Measured properties

In the laboratory, W (at 10600 nm, uncoated mirror) shows a reflectance of 98 %. According to lab measurements, Al (film, at 1200 nm, approximate average) has a reflectance of 90 %. In the laboratory, Cu2FeSn3S8 (I41/a, at 400 nm, rhodostannite, R1, polished section of natural mineral) shows a reflectance of 29.1 %. According to lab measurements, Sb2AsS2 (at 580 nm, pääkkönenite, R1, polished section, lower of two polarisations) has a reflectance of 36.7 %. According to lab measurements, W (at 1000 nm) has a reflectance of 58 %. According to lab measurements, Zn (P63/mmc, at 589 nm, hcp) has a reflectance of 73 %. In the laboratory, C (at 589 nm, graphite, maximum of anisotropic reflectance) shows a reflectance of 23.5 %. According to lab measurements, W (at 1000 nm) has a reflectance of 62 %.